Reported measurements

As measured, SiO2 (amorphous, fused silica) is found to have a Young's modulus of 71.2 GPa.